When As2S3 (amorphous, at 3800 nm) is measured, the refractive index is 2.412.
Researchers measured GeTe (amorphous, film, at 650 nm) and found that its refractive index is 3.6.
When Rb2Fe(SO4)2(H2O)6 (at 656 nm, greatest principal value) is measured, the refractive index is 1.4953.
Researchers measured CaCu(AsO4)(OH) (P212121, at 589 nm, conichalcite, middle principal value) and found that its refractive index is 1.831.
Researchers measured Te (trigonal, approximate, over 4 to 8 um, along c) and found that its refractive index is 6.25.
When FeSO4(H2O)7 (at 671 nm, greatest principal value) is measured, the refractive index is 1.4824.
Researchers measured NaAlSi3O8 (P-1, at 589 nm, low albite, natural, Tiburon, greatest principal value) and found that its refractive index is 1.5395.
When Mg3Si4O10(OH)2 (at 589 nm, talc, least principal value) is measured, the refractive index is 1.54.
Researchers measured Ca2Mg5Si8O22(OH)2 (C2/m, at 589 nm, tremolite, middle principal value) and found that its refractive index is 1.618.
When CaSO4 (at 589 nm, anhydrite (insoluble, orthorhombic), middle principal value) is measured, the refractive index is 1.576.
Researchers measured CaSi2O4(OH)2(H2O) (at 589 nm, okenite, variable between samples, greatest principal value) and found that its refractive index is 1.541.
When Na2(UO2)2(AsO4)2(H2O)8 (at 589 nm, in the basal plane) is measured, the refractive index is 1.617.